By experiment, one obtains for PrCu2Si2 (for Pr) an ordered moment of 2.51 μB.
Measurements on MnO (for Mn) yield an ordered moment of 4.58 μB.
By experiment, one obtains for KFe1.5Se2 (122 phase, rhombus iron vacancy order, for Fe) an ordered moment of 2.8 μB.
By experiment, one obtains for Nd2CuO4 (tetragonal, average per Cu, well below Neel temperature, for Cu) an ordered moment of 0.46 μB.
By experiment, one obtains for Mn3Ga (I4/mmm, D0_22, 2b site, total magnitude, tilted 21 deg from c-axis, for Mn) an ordered moment of 3.29 μB.
Measurements on Cr2S3 (R-3, β, Cr III site, for Cr, 4.2 K) yield an ordered moment of 1.82 μB.
Measurements on MnF2 (rutile, for Mn) yield an ordered moment of 5 μB.
By experiment, one obtains for CaMnO3 (perovskite, 97% of Mn as Mn4+, for Mn) an ordered moment of 2.7 μB.
By experiment, one obtains for YBa2Cu3O6 (Cu(2) site, approximate, for Cu) an ordered moment of 0.5 μB.
By experiment, one obtains for La0.95Ca0.05MnO3 (antiferromagnetic component of canted structure, Pnma setting, for Mn, along a, 4.2 K) an ordered moment of 3.4 μB.
Measurements on Fe3Al (Fm-3m, D03, the other Fe site, not Fe1, for Fe) yield an ordered moment of 2.14 μB.
By experiment, one obtains for NpPd3 (cubic, sublattice magnetization, constant up to 45 K, for Np) an ordered moment of 2 μB.
By experiment, one obtains for Cr1.95Fe0.05Al (for Cr) an ordered moment of 0.84 μB.
Measurements on UN (Fm-3m, NaCl type, for U) yield an ordered moment of 0.8 μB.
Measurements on TbIr2Si2 (I, for Tb) yield an ordered moment of 8.1 μB.
Measurements on ErBa2Cu3O7 (for Er, 0 K) yield an ordered moment of 4.9 μB.
By experiment, one obtains for Fe0.66Ni0.34 (disordered invar alloy, for Ni, 300 K) an ordered moment of 0.87 μB.
Measurements on FeNi3 (for Fe) yield an ordered moment of 2.91 μB.
Measurements on CsCuCl3 (hexagonal, for Cu, 4.2 K) yield an ordered moment of 0.58 μB.
By experiment, one obtains for Fe2.25Mn0.75Si (B site, for Mn) an ordered moment of 2.3 μB.
By experiment, one obtains for Mn3NiN (anapole-type magnetic structure, for Mn) an ordered moment of 1.17 μB.
Measurements on CrS (C2/c, for Cr, 77 K) yield an ordered moment of 3.4 μB.
By experiment, one obtains for UN (antiferromagnetic sublattice moment, for U) an ordered moment of 0.75 μB.
Measurements on Mn2SiO4 (Pnma, tephroite, M2 site, antiferromagnetic component, in applied magnetic field, for Mn, 20 K) yield an ordered moment of 4.33 μB.